LaY
Band gap: 0 eV

Pt3Y7
Band gap: 0 eV